Laboratory data

compound, source, unit cell
"Dy4Rh7Ge6 (Im-3m, U4Re7Si6 type)", measured, a = 8.326 Å
CdIn2Te4 (tetragonal), measured, "a = 6.192 Å, c = 12.38 Å"
AgLuS2 (cubic), measured, a = 5.497 Å
"Ba7.96Ga16.25Sn29.37Sb0.38 (I-43m, 3e+19 carriers per cm³, type-VIII clathrate, 300 K)", measured, a = 11.586 Å
"Fe (Fm-3m, γ (fcc), 1189 K)", measured, a = 3.649 Å
CuInGeS4 (tetragonal), measured, c = 10.028 Å
"Si0.5Ge0.5 (Fd-3m, diamond, 298 K)", measured, a = 5.537 Å
LiGaGe (hexagonal), measured, "a = 4.17 Å, c = 6.78 Å"
"Au4Mn (I4/m, D1a)", measured, "a = 6.45 Å, c = 4.03 Å"
CuEr5Pb3Se11 (orthorhombic), measured, b = 13.48 Å
Ca4MnFe4(PO4)6(OH)4(H2O)12 (zodacite), measured, "a = 10.152 Å, b = 24.14 Å, c = 6.308 Å"
"PuU (ζ, pseudo-cubic cell, 58 atoms per cell)", measured, a = 10.664 Å